Task: give the experimental result for CsI (293 K).
Answer: linear thermal expansion coefficient 49 10⁻⁶/K

Q: What linear thermal expansion coefficient has been measured for ScSi1.66 (293 to 873 K)?
A: 8.6 10⁻⁶/K.

Task: give the experimental result for Si3N4 (α, 298 to 1273 K).
Answer: linear thermal expansion coefficient 2.85 10⁻⁶/K

Q: What linear thermal expansion coefficient has been measured for Al2TiO5 (orthorhombic, along c)?
A: -2.6 10⁻⁶/K.

Task: give the experimental result for SiC (298 to 573 K).
Answer: linear thermal expansion coefficient 3.9 10⁻⁶/K

Q: What linear thermal expansion coefficient has been measured for Cr (bcc)?
A: 4.4 10⁻⁶/K.

Q: What linear thermal expansion coefficient has been measured for LiSrAlF6 (P-31c, trigonal, along a, 300 K)?
A: 25 10⁻⁶/K.

Q: What linear thermal expansion coefficient has been measured for PbF2 (Fm-3m, β, 300 K)?
A: 29 10⁻⁶/K.

Q: What linear thermal expansion coefficient has been measured for Al2O3 (ceramic, 99.9 wt% pure, 298 to 1073 K)?
A: 7.8 10⁻⁶/K.

Task: give the experimental result for ZrO2 (tetragonal, yttria-stabilised, along a).
Answer: linear thermal expansion coefficient 7.1 10⁻⁶/K

Q: What linear thermal expansion coefficient has been measured for Si3N4 (ceramic, commercial ceramic HC Starck N3214)?
A: 3.4 10⁻⁶/K.

Task: give the experimental result for Zn (along c, 293 K).
Answer: linear thermal expansion coefficient 65 10⁻⁶/K